Laboratory data

Researchers measured PbSe (613 K) and found that its linear thermal expansion coefficient is 20 10⁻⁶/K.
Researchers measured W2C (hexagonal) and found that its linear thermal expansion coefficient is 5.9 10⁻⁶/K.
When Na (100 K) is measured, the linear thermal expansion coefficient is 46 10⁻⁶/K.
When Si0.8Ge0.2P0.022 (polycrystal, nanostructured, n-type, approximate mean value, heating at 3 K/min, 300 to 1200 K) is measured, the linear thermal expansion coefficient is 5.9 10⁻⁶/K.